InAs (F-43m, zincblende, direct, 4 K) was studied experimentally, and its band gap equals 0.41 eV.
Fe2O3 was studied experimentally, and its band gap equals 1.98 eV.
As measured, CdTe (300 K) is found to have a band gap of 1.49 eV.
As measured, ZnSe (F-43m, zincblende, 0 K) is found to have a band gap of 2.82 eV.
As measured, CuTa2O6 is found to have a band gap of 2.4 eV.
CuGaS2 (I-42d, chalcopyrite) was studied experimentally, and its band gap equals 2.44 eV.
As measured, Bi2O3 (direct, bulk) is found to have a band gap of 2.6 eV.
CdSe was studied experimentally, and its band gap equals 1.88 eV.
As measured, Cu2O (p-type) is found to have a band gap of 2.0 eV.
KTaO3 was studied experimentally, and its band gap equals 3.42 eV.
ZnS (cubic, direct) was studied experimentally, and its band gap equals 3.6 eV.
YTiO3 (Pnma, orthorhombic perovskite, Pbnm) was studied experimentally, and its band gap equals 1.2 eV.
As measured, SrTb2S4 (orthorhombic) is found to have a band gap of 2.88 eV.
AgGaS2 (I-42d, chalcopyrite) was studied experimentally, and its band gap equals 2.75 eV.
Hg0.557Cd0.443Te (optical absorption, 298 K) was studied experimentally, and its band gap equals 0.51 eV.
BaAl2S4 (cubic) was studied experimentally, and its band gap equals 4.1 eV.
As measured, InAs (low temperature) is found to have a band gap of 0.42 eV.
As measured, Ga0.5In0.5Sb is found to have a band gap of 0.34 eV.
AlSb (linear extrapolation to 0 K, 0 K) was studied experimentally, and its band gap equals 1.6 eV.
As measured, WSe2 (indirect, photocurrent spectroscopy) is found to have a band gap of 1.16 eV.
As measured, P (black phosphorus, bulk, approximate) is found to have a band gap of 0.3 eV.
As measured, SiC (6H) is found to have a band gap of 2.99 eV.
Pb0.992Eu0.008Se (film, liquid-helium temperature, from magneto-optical band parameters) was studied experimentally, and its band gap equals 0.22 eV.
Te (amorphous, film, electrical gap from intrinsic conduction above 200 K, approximate, intrinsic conductivity vs temperature) was studied experimentally, and its band gap equals 0.87 eV.